Experimental results

[experimental] MgTl2(PO3)4: monoclinic angle β = 102.25 °
[experimental] K(Al2(PO4)2(OH)(H2O))(H2O) (tinsleyite): monoclinic angle β = 103.3 °